Reported measurements

composition, source, thermal conductivity [W/(cm K)]
Te (polycrystal), experimental, 0.015
Be (76 K), experimental, 17.5
Si (200 K), experimental, 2.66
"FeSi2 (polycrystal, 573 K)", experimental, 0.122